Laboratory data

| formula | Young's modulus [GPa], experimental |
|---|---|
| Zn (hcp, in the basal plane) | 109 |
| Cr0.57Al0.43N (Fm-3m, film, B1 NaCl type, sputtered 600 nm film on Si(100), nanocrystalline) | 238 |
| ZnS (polycrystal, CVD multispectral grade) | 87.6 |
| Al2O3 (R-3c, α) | 372 |
| SiC (ceramic, α) | 414 |
| C (graphite, in the basal plane) | 1035 |
| Pd64Ni16P20 (amorphous, metallic glass) | 91.9 |
| TiAl3 | 215 |
| Hf0.67Y0.33O1.835 (polycrystal, fluorite, 298 K) | 245 |
| BN (ceramic, hexagonal, hot-pressed, perpendicular to pressing direction, 298 K) | 49.6 |
| Rh (fcc, 293 K) | 378 |
| SiC (ceramic, 0 to 5% porosity, 294 K) | 469 |
| Cu (polycrystal, hard-drawn) | 124 |
| Ti (film, evaporated film) | 115 |
| Cr3C2 | 400 |
| Cr (300 K) | 278.1 |
| ZrO2 (ceramic, 1673 K) | 97.9 |
| Pr | 35.9 |
| AlN (ceramic, hot-pressed, 1273 K) | 317 |
| Ru (P63/mmc, hcp) | 430 |
| Al | 69.1 |
| Al2O3 (ceramic, sintered, density 3.8 g/cm3) | 340 |
| C (Fd-3m, film, diamond, polycrystalline diamond coating) | 1000 |
| Al2O3 (ceramic, typical engineering ceramic) | 380 |